Laboratory data

[lab-measured] LiI(H2O)2 (298 K): standard entropy = 44 cal/(mol K)
[lab-measured] FeCO3 (298 K): standard entropy = 23 cal/(mol K)
[lab-measured] Cu2Sb: standard entropy = 30 cal/(mol K)
[lab-measured] AsS (298 K): standard entropy = 15 cal/(mol K)
[lab-measured] KCl (298 K): standard entropy = 20 cal/(mol K)
[lab-measured] NbC0.702 (S(298.15 K) - S(0 K), zero-point entropy not included, 298.15 K): standard entropy = 7.6 cal/(mol K)
[lab-measured] InCl (298 K): standard entropy = 23 cal/(mol K)
[lab-measured] Mn5Si3 (D88, 298 K): standard entropy = 57 cal/(mol K)
[lab-measured] VN (Fm-3m, NaCl type, 298 K): standard entropy = 8.9 cal/(mol K)
[lab-measured] AlCl3 (298 K): standard entropy = 26 cal/(mol K)
[lab-measured] Fe2SiO4 (Pnma, fayalite, 298.15 K): standard entropy = 35 cal/(mol K)
[lab-measured] Ca3Al2(SiO4)3 (Ia-3d, garnet, 298 K): standard entropy = 62 cal/(mol K)
[lab-measured] Li (298.15 K): standard entropy = 6.8 cal/(mol K)
[lab-measured] LiCl(H2O)1 (298 K): standard entropy = 25 cal/(mol K)
[lab-measured] BeO (bromellite, 298 K): standard entropy = 3.4 cal/(mol K)
[lab-measured] Yb (298 K): standard entropy = 14 cal/(mol K)